Measured properties

Experiments find that Ca5(PO4)3Cl (P63/m, chlorapatite, hexagonal, calculated from X-ray cell) has a density of 3.199 g/cm³. Experiments find that KAlSi3O8 (C2/m, orthoclase, 298 K) has a density of 2.57 g/cm³. Experiment gives MnCO3 (artificial crystals) a density of 3.65 g/cm³. Experiments find that C (Fd-3m, diamond, specific gravity, rounded) has a density of 3.5 g/cm³. Experiment gives KCr(SO4)2(H2O)12 (Pa-3) a density of 1.83 g/cm³. Experiment gives CaMn4Si5O15 (rhodonite) a density of 3.67 g/cm³. Experiments find that InPb(PO4)(PO3(OH)) (monoclinic, calculated from X-ray cell) has a density of 5.22 g/cm³. Experiments find that Pb2As2S5 (dufrenoysite) has a density of 5.53 g/cm³. Experiments find that W18O49 (P2/m, γ-tungsten oxide (WO2.72), monoclinic) has a density of 7.78 g/cm³. Experiment gives Tb4GaSbS9 (orthorhombic, calculated from X-ray cell) a density of 5.629 g/cm³. Experiments find that Fe2Si7U3 (Cmmm, X-ray density) has a density of 8.6 g/cm³. Experiment gives Mg3Al2Si3O12 (Ia-3d, garnet, 298 K) a density of 3.559 g/cm³. Experiment gives Ca2MgSi2O7 (åkermanite, printed as specific gravity) a density of 2.94 g/cm³. Experiment gives Mn(ClO4)2(H2O)6 (hexagonal, Mg(ClO4)2(H2O)6 (H4_11) type) a density of 2.1 g/cm³. Experiments find that BaTe (cubic) has a density of 5.13 g/cm³. Experiment gives Pt (printed as specific gravity) a density of 21.516 g/cm³.